| composition | refractive index, measured |
|---|---|
| Si (approximate) | 3.5 |
| Al2Si4O10(OH)2 (at 589 nm, pyrophyllite, least principal value) | 1.544 |
| SiO2 (amorphous, at 546.07 nm, 1101 K) | 1.47 |
| Ba6Ti2Nb8O30 (at 643.8 nm, tetragonal tungsten bronze, along c) | 2.276 |
| Cu2(AsO4)(OH) (at 589 nm, olivenite, greatest principal value) | 1.85 |
| Gd2O3 (film, at 2500 nm, indicative, varies with preparation) | 1.915 |
| Si (at 10000 nm, approximate; source says most values are at 10 um) | 3.4 |
| CaAl2O4 (at 589 nm, monoclinic, least principal value) | 1.643 |
| Na3PO4(H2O)12 (at 589 nm, along c, 298 K) | 1.452 |
| TiO2 (film, at 640 nm, 140 nm thick, substrate at room temperature) | 2.21 |
| GaP (film, at 600 nm, evaporated layer) | 3.35 |
| K2HgCl4(H2O) (at 589 nm, greatest principal value) | 1.699 |
| CuAlS2 (I-42d, chalcopyrite) | 2.4 |
| Al2SiO5 (andalusite, red light, greatest principal value) | 1.643 |
| Mg5(CO3)4(OH)2(H2O)4 (P21/c, at 589 nm, hydromagnesite, least principal value) | 1.523 |
| GaAs (at 827 nm, at about 1.5 eV) | 3.6 |
| SiO2 (at 550 nm, quartz, along c, 300 K) | 1.55 |
| Hg2OCl (C2/m, at 671 nm, terlinguaite, middle principal value) | 2.64 |
| CsEr(SO4)2(H2O)4 (P21/c, at 435 nm, middle principal value) | 1.552 |
| PbS (Fm-3m, rock-salt, near infrared) | 4.1 |
| Ge (film, at 2000 nm, coating material, approximate wavelength (near infrared)) | 4 |
| LiNbO3 (at 10600 nm, 298 K) | 1.2 |
| ZrSiO4 (at 589 nm, zircon, birefringent) | 1.923 |
| Al2O3 (R-3c, at 632.8 nm, corundum, in the basal plane) | 1.7659 |
| Pt(NH3)2Cl2 (isomer with NH3 trans to Cl, middle principal value) | 1.79 |
| NH4HF2 (at 589 nm, orthorhombic, F5_8, least principal value) | 1.368 |
| Si (film, nominal value) | 3.5 |
| Nb0.67Ti0.33 (at 1000 nm, non-annealed) | 2.3 |
| Al6Si2O13 (Pbam, at 589 nm, mullite, least principal value) | 1.637 |
| MgAlBO4 (at 589 nm, middle principal value) | 1.7 |
| Na6Ca(CO3)(AlSiO4)6(H2O)2 (at 589 nm, cancrinite, single listed value) | 1.52 |
| Al(OH)3 (P21/c, at 589 nm, gibbsite, least principal value) | 1.567 |